PtSn is a metal, with no band gap.

Ba8Sn4S15 is known to have a band gap of 2.31 eV.